Measured properties

RbAl(SO4)2(H2O)12 (298 K) by measurement -> elastic constant C44 8.44 GPa
BaTiO3 (cubic) by measurement -> elastic constant C44 119 GPa
Ge (Fd-3m, diamond, 500 K) by measurement -> elastic constant C44 64.9 GPa
(Fe0.52Ca0.01Mn0.46)3Al2Si3O12 (Ia-3d, garnet) by measurement -> elastic constant C44 94.4 GPa